Laboratory data

composition, source, unit cell
"Mg0.75Fe0.20Na0.03Ca0.02Mn0.01SiO3 (bridgmanite, orthorhombic perovskite, natural grains in shocked meteorite, Pnma setting)", measured, "a = 5.02 Å, b = 6.9 Å, c = 4.81 Å"
Na2SO4(H2O)10 (mirabilite), measured, "a = 11.51 Å, b = 10.38 Å, c = 12.83 Å"
"Zr(SO4)2 (γ, orthorhombic)", measured, "a = 11.84 Å, b = 7.41 Å, c = 5.86 Å"
"PdTe2.1 (P-3m1, C6 type (CdI2))", measured, "a = 4.037 Å, c = 5.128 Å"